compound	activation energy of diffusion (measured) [eV]
InSb (for Au)	0.32